When BeO (hexagonal) is measured, the linear thermal expansion coefficient is 8 10⁻⁶/K.